Laboratory data

Researchers measured Ce(Fe0.8Co0.2)2 (below first-order transition from ferromagnetic phase at about 69 K) and found that its magnetic order is antiferromagnetic.

Researchers measured Sr2FeO4 (I4/mmm, K2NiF4 type) and found that its magnetic order is antiferromagnetic.

When Fe2VSi (L2_1 Heusler, sample dependent) is measured, the magnetic order is antiferromagnetic.

When LaKMnMoO6 (P222, polycrystal, orthorhombic double perovskite) is measured, the magnetic order is ferromagnetic.

When GdIrSi3 (Gd moments in basal plane) is measured, the magnetic order is antiferromagnetic.

When Sr2YRuO6 (double perovskite) is measured, the magnetic order is antiferromagnetic.

When Fe7S8 (4c monoclinic pyrrhotite) is measured, the magnetic order is ferrimagnetic.

Researchers measured FeNiCrO4 (inverse spinel) and found that its magnetic order is ferrimagnetic.

Researchers measured LaMnO3 (perovskite, A-type, undoped) and found that its magnetic order is antiferromagnetic.

When Fe3Zr (Fm-3m, Mn23Th6 type) is measured, the magnetic order is ferromagnetic.

Researchers measured GdOs2 (P63/mmc, C14 Laves) and found that its magnetic order is ferromagnetic.

Researchers measured NpP (longitudinal moment wave, commensurate below 74 K) and found that its magnetic order is antiferromagnetic.

When MnCl2(H2O)4 (0.26 K) is measured, the magnetic order is antiferromagnetic.

Researchers measured HoRh2Si2 and found that its magnetic order is antiferromagnetic.

When Fe2.4Ti0.6O4 (Fd-3m, titanomagnetite, inverse spinel) is measured, the magnetic order is ferrimagnetic.

Researchers measured TmNi4B and found that its magnetic order is ferromagnetic.